{"formula": "CoSi", "source": "lab-measured", "melting point [°C]": 1415}
{"formula": "N2O (solid)", "source": "lab-measured", "melting point [°C]": -91}
{"formula": "H2 (solid, orthohydrogen, triple point)", "source": "lab-measured", "melting point [°C]": -259.11}
{"formula": "Ca5(PO4)3F (P63/m, apatite)", "source": "lab-measured", "melting point [°C]": 1705}
{"formula": "Mn3P2 (incongruent)", "source": "lab-measured", "melting point [°C]": 1090}
{"formula": "BaB4O7 (monoclinic)", "source": "lab-measured", "melting point [°C]": 910}
{"formula": "P4O10 (hexagonal, under own vapour pressure, 4.9 bar)", "source": "lab-measured", "melting point [°C]": 420}
{"formula": "K2SeO4", "source": "lab-measured", "melting point [°C]": 1020}
{"formula": "Hf", "source": "lab-measured", "melting point [°C]": 2200}
{"formula": "Tc", "source": "lab-measured", "melting point [°C]": 2140}
{"formula": "TiCl4", "source": "lab-measured", "melting point [°C]": -23}
{"formula": "Ta2O5 (α)", "source": "lab-measured", "melting point [°C]": 1880}
{"formula": "W2Hf (incongruent (peritectic))", "source": "lab-measured", "melting point [°C]": 2650}
{"formula": "CdF2", "source": "lab-measured", "melting point [°C]": 1078}
{"formula": "Mn3C", "source": "lab-measured", "melting point [°C]": 1245}
{"formula": "Ti2Be17", "source": "lab-measured", "melting point [°C]": 1630}